{"formula": "NaAlSi3O8 (albite, for Na, 573 to 1073 K)", "source": "lab-measured", "diffusion prefactor D0 [cm²/s]": 0.0057}
{"formula": "Cu0.992Sb0.008 (polycrystal, for Cu, 1005 to 1145 K)", "source": "lab-measured", "diffusion prefactor D0 [cm²/s]": 0.7}
{"formula": "Fe0.801Si0.199 (for Fe, 1173 to 1373 K)", "source": "lab-measured", "diffusion prefactor D0 [cm²/s]": 0.63}
{"formula": "Fe2O3 (for Fe)", "source": "lab-measured", "diffusion prefactor D0 [cm²/s]": 1300000}
{"formula": "Ge (interstitial, for Li)", "source": "lab-measured", "diffusion prefactor D0 [cm²/s]": 0.005}
{"formula": "Sn (for Sn, along c)", "source": "lab-measured", "diffusion prefactor D0 [cm²/s]": 4.2}
{"formula": "NiO (for Fe, 1273 to 1473 K)", "source": "lab-measured", "diffusion prefactor D0 [cm²/s]": 0.0022}
{"formula": "Ni (polycrystal, for Ni, 1315 to 1677 K)", "source": "lab-measured", "diffusion prefactor D0 [cm²/s]": 1.9}
{"formula": "UO2.002 (for O, 773 to 1053 K)", "source": "lab-measured", "diffusion prefactor D0 [cm²/s]": 120}
{"formula": "Fe2Al (A2/B2, approximate composition, for Zn)", "source": "lab-measured", "diffusion prefactor D0 [cm²/s]": 43}
{"formula": "Au (9 at.% Ag, for Ag, 1120 to 1270 K)", "source": "lab-measured", "diffusion prefactor D0 [cm²/s]": 0.029}
{"formula": "Mo (for Nb, 2123 to 2623 K)", "source": "lab-measured", "diffusion prefactor D0 [cm²/s]": 14}
{"formula": "Al0.413Ni0.587 (polycrystal, for Ni, 1273 to 1623 K)", "source": "lab-measured", "diffusion prefactor D0 [cm²/s]": 0.725}
{"formula": "Si (singly negative vacancy component, for Si)", "source": "lab-measured", "diffusion prefactor D0 [cm²/s]": 16}
{"formula": "Pr (bcc, for Au)", "source": "lab-measured", "diffusion prefactor D0 [cm²/s]": 0.033}
{"formula": "CdS (high S pressure, via neutral S interstitials, for S)", "source": "lab-measured", "diffusion prefactor D0 [cm²/s]": 0.01}
{"formula": "Fe (for Mo, 1023 to 1148 K)", "source": "lab-measured", "diffusion prefactor D0 [cm²/s]": 7800}
{"formula": "Ti (α, chemical diffusion, for Mo, 873 to 1073 K)", "source": "lab-measured", "diffusion prefactor D0 [cm²/s]": 3.5e-08}
{"formula": "Si (for Bi)", "source": "lab-measured", "diffusion prefactor D0 [cm²/s]": 1030}
{"formula": "GaAs (for Cd, 1141 to 1422 K)", "source": "lab-measured", "diffusion prefactor D0 [cm²/s]": 0.05}
{"formula": "Au0.717Cu0.283 (interdiffusion, for Cu, 659 to 827 K)", "source": "lab-measured", "diffusion prefactor D0 [cm²/s]": 0.0891}
{"formula": "NiO (for Ni)", "source": "lab-measured", "diffusion prefactor D0 [cm²/s]": 0.00048}
{"formula": "Ti0.95Fe0.05 (β, chemical diffusion, for Fe, 1173 to 1573 K)", "source": "lab-measured", "diffusion prefactor D0 [cm²/s]": 0.6}
{"formula": "Zr0.9774Nb0.0226 (for Nb, 1173 to 1433 K)", "source": "lab-measured", "diffusion prefactor D0 [cm²/s]": 0.00163}
{"formula": "NaCl (for Cl)", "source": "lab-measured", "diffusion prefactor D0 [cm²/s]": 56}
{"formula": "W0.933Re0.067 (for C, 1773 to 2073 K)", "source": "lab-measured", "diffusion prefactor D0 [cm²/s]": 0.00224}
{"formula": "Au (for Fe, 1027 to 1221 K)", "source": "lab-measured", "diffusion prefactor D0 [cm²/s]": 0.082}
{"formula": "Sn (I41/amd, β, tetragonal, for Sn, along c)", "source": "lab-measured", "diffusion prefactor D0 [cm²/s]": 7.7}
{"formula": "Zr (Im-3m, polycrystal, β, for Co, 1193 to 1741 K)", "source": "lab-measured", "diffusion prefactor D0 [cm²/s]": 0.0033}
{"formula": "Fe (Fm-3m, polycrystal, γ, for Fe, 1444 to 1634 K)", "source": "lab-measured", "diffusion prefactor D0 [cm²/s]": 0.49}
{"formula": "Ni (dilute solution, for C, 1073 to 1123 K)", "source": "lab-measured", "diffusion prefactor D0 [cm²/s]": 0.13}
{"formula": "U (Im-3m, γ (bcc), high-temperature linear part of Arrhenius plot, for Ni)", "source": "lab-measured", "diffusion prefactor D0 [cm²/s]": 0.000536}